Reported measurements

- Mn3O4 (spinel): linear thermal expansion coefficient (experimental) 8.8 10⁻⁶/K
- Al2O3 (ceramic, electronic substrate): linear thermal expansion coefficient (experimental) 8.3 10⁻⁶/K
- Th0.10Ce0.80Zr0.10O2 (Fm-3m, fluorite, 293 to 1473 K): linear thermal expansion coefficient (experimental) 12 10⁻⁶/K
- SiO2 (tridymite, above the low-high transformations, 483 to 623 K): linear thermal expansion coefficient (experimental) 14 10⁻⁶/K
- Ba0.5Sr0.5Co0.8Fe0.2O3 (ceramic, perovskite, oxygen-deficient (O3-δ), 303 to 573 K): linear thermal expansion coefficient (experimental) 9.7 10⁻⁶/K
- Si3N4 (amorphous, film): linear thermal expansion coefficient (experimental) 3.2 10⁻⁶/K
- Zn (hexagonal, along c, 303 to 391 K): linear thermal expansion coefficient (experimental) 64 10⁻⁶/K
- (ZrO2)0.97(Y2O3)0.03 (ceramic, approximate value, 293 to 1273 K): linear thermal expansion coefficient (experimental) 11 10⁻⁶/K
- SiO2 (amorphous, fused silica, 573 K): linear thermal expansion coefficient (experimental) 0.56 10⁻⁶/K
- Cl (solid, averaged over directions, 39 K): linear thermal expansion coefficient (experimental) 100 10⁻⁶/K
- Cu (electrolytic copper, 273 to 573 K): linear thermal expansion coefficient (experimental) 18 10⁻⁶/K
- Ir0.897Re0.103 (polycrystal, 10 wt% Re, 1282 K): linear thermal expansion coefficient (experimental) 7 10⁻⁶/K
- NiAl (mean up to 600 C): linear thermal expansion coefficient (experimental) 14 10⁻⁶/K
- SiO2 (β quartz, mean from 25 °C, range spans α-β transition, 298 to 848 K): linear thermal expansion coefficient (experimental) 28 10⁻⁶/K
- MgO (ceramic, mean up to the upper temperature): linear thermal expansion coefficient (experimental) 15 10⁻⁶/K
- Sb (rhombohedral, 298 K): linear thermal expansion coefficient (experimental) 9 10⁻⁶/K
- Al (commercial purity, 99.5%, 293 to 373 K): linear thermal expansion coefficient (experimental) 24 10⁻⁶/K
- VOCl (along a, 78 to 300 K): linear thermal expansion coefficient (experimental) 8.1 10⁻⁶/K
- Al2O3 (film, flame-sprayed coating, 98% Al2O3, 8-9.5% porosity, 293 to 1273 K): linear thermal expansion coefficient (experimental) 7.4 10⁻⁶/K
- Mg (averaged over directions, 800 K): linear thermal expansion coefficient (experimental) 35 10⁻⁶/K
- Au (linear term at 0 C of quadratic fit to measured length, 273 K): linear thermal expansion coefficient (experimental) 14 10⁻⁶/K
- BeO (mean coefficient, 278 K): linear thermal expansion coefficient (experimental) 5.4 10⁻⁶/K
- Mo (127 um diameter fiber): linear thermal expansion coefficient (experimental) 4.9 10⁻⁶/K
- C (graphite, HOPG, in the basal plane): linear thermal expansion coefficient (experimental) -1 10⁻⁶/K